Measured properties

composition & method & cohesive energy [kcal/mol] \\
\hline
Cd (heat of atomization, 300 K) & experiment & 26.75 \\
Yb (300 K) & experiment & 40 \\
Cr (standard enthalpy of sublimation at 298 K, 298.15 K) & experiment & 94.9 \\
Ba (enthalpy of sublimation at 298 K, 298 K) & experiment & 42.8 \\
SrS (experimental atomization energy per formula unit) & experiment & 218.4 \\
Cd (enthalpy of atomisation at 298 K, not 0 K, 298 K) & experiment & 26.97 \\
Na (heat of sublimation) & experiment & 25.98 \\
Nb (heat of atomization at 25 C, 298 K) & experiment & 177.5 \\
Sn (heat of atomization, 300 K) & experiment & 72 \\
HfB2 (derived from the formation enthalpy) & experiment & 494 \\
W (sublimation enthalpy) & experiment & 200 \\
W (latent heat of sublimation) & experiment & 202 \\